Values from experiment

SrHCl (P4/nmm, PbFCl type) by measurement -> unit cell a = 4.1 Å, c = 6.96 Å
SmBaCo2O5 (powder, orthorhombic layered perovskite, oxygen content 5+delta, 298 K) by measurement -> unit cell a = 3.89 Å, b = 7.81 Å, c = 7.58 Å
SrFeO2.5 (brownmillerite (orthorhombic)) by measurement -> unit cell a = 5.53 Å, b = 15.54 Å, c = 5.67 Å
NH4IO4 (I41/a, H0_4 type) by measurement -> unit cell a = 5.95 Å, c = 12.83 Å
Sm2Fe17N3.7 (R-3m, Th2Zn17 type) by measurement -> unit cell a = 8.75 Å, c = 12.83 Å
YCo3B2 (P6/mmm, 298 K) by measurement -> unit cell a = 5.05 Å
Ga(B2P2O7(OH)5) (monoclinic) by measurement -> unit cell a = 17.64 Å, b = 6.71 Å, c = 7 Å
ZrO2 (monoclinic (baddeleyite), 298 K) by measurement -> unit cell a = 5.15 Å
MnFe2O4 (Fd-3m, spinel, bulk) by measurement -> unit cell a = 8.5 Å
TmBa2Cu4O8 (124) by measurement -> unit cell a = 3.83 Å, b = 3.86 Å, c = 27.18 Å
Zn3(VO4)2 (γ) by measurement -> unit cell a = 10.4 Å, b = 8.59 Å, c = 9.44 Å
Mn (β, cubic A13, phase stable at 727-1095 C) by measurement -> unit cell a = 6.31 Å
ThFe5 (P6/mmm, D2d) by measurement -> unit cell a = 5.11 Å, c = 4.05 Å
Na2MoO4 (Fd-3m, spinel, 298 K) by measurement -> unit cell a = 9.11 Å
(NH4)3Ga2(PO4)3 (monoclinic) by measurement -> unit cell c = 8.99 Å
PrCo3Ga2 (HoNi2.6Ga2.4 type) by measurement -> unit cell a = 8.88 Å, c = 4.11 Å